Measured properties

Cs0.94(NH4)0.06H2PO4 (monoclinic, paraelectric, 298 K) was studied experimentally, and its monoclinic angle β equals 107.56 °. As measured, Nd2Co3Ge5 (Lu2Co3Si5 type) is found to have a monoclinic angle β of 91.1 °.